Values from experiment

| composition | static permittivity, experimental |
|---|---|
| Zn1.2Ti0.1Zr0.1Fe1.6O4 (α) | 42 |
| Al2O3 (sapphire, at 1 MHz) | 10.5 |
| Pb(Fe0.5Nb0.5)O3 (ceramic, approximate value, bulk pressed pellets, 298 K) | 2000 |
| PbCO3 (cerussite, at 75 cm wavelength, along c) | 19.2 |